Measured properties

- CrN (film, at 193 nm): extinction coefficient (lab-measured) 0.899
- Ag (at 193 nm): extinction coefficient (lab-measured) 1.18
- Au (at 750 nm, bulk metal): extinction coefficient (lab-measured) 4.42
- GaAs (at 600 nm): extinction coefficient (lab-measured) 0.228
- Cu (film, at 23.84 nm): extinction coefficient (lab-measured) 0.126
- NiSi2 (film, at 344.4 nm, polycrystalline film): extinction coefficient (lab-measured) 1.935
- C (Fd-3m, at 124 nm, diamond): extinction coefficient (lab-measured) 1.258
- Zn (at 398.2 nm): extinction coefficient (lab-measured) 2.917
- Be (at 206.6 nm, 298 K): extinction coefficient (lab-measured) 2.64
- H2O (at 63000 nm, ice, 263 K): extinction coefficient (lab-measured) 0.3
- Ni (film, at 398.2 nm, electrolytically deposited): extinction coefficient (lab-measured) 2.34
- Ag (film, at 4000 nm, 298 K): extinction coefficient (lab-measured) 28.7